{"formula": "Al (conductivity)", "source": "measured", "resistivity [μΩ cm]": 2.62}
{"formula": "Zn (298 K)", "source": "measured", "resistivity [μΩ cm]": 5.75}